compound	core-level binding energy (experimental) [eV]
Re2O7 (4f7/2, Re(VII), after 373 K in vacuum, for Re)	46.5
GeO2 (3d, for Ge)	33.2
Fe2O3 (α, 3p, for Fe)	56
Se (2s, for Se)	1652
Pd (4p, for Pd)	51.8
LiNi0.79Co0.1Mn0.1Cr0.01O2 (2p3/2, fitted Mn3+ component, C 1s = 284.6 eV, for Mn)	641.4
PrFeO3 (powder, cubic perovskite, 2p1/2, for Fe)	723.6
Mn2O3 (γ, 2p3/2, for Mn)	641.7